ZnS (F-43m, at 580 nm, sphalerite, natural mineral) by measurement -> reflectance 16 %
Pb14Ag5Sb21S48 (P21/c, at 580 nm, fizélyite, R1, lower of two polarised reflectances) by measurement -> reflectance 37 %
Si (at 4000 nm) by measurement -> reflectance 28 %
CuS (P63/mmc, at 546 nm, covellite, along c) by measurement -> reflectance 24 %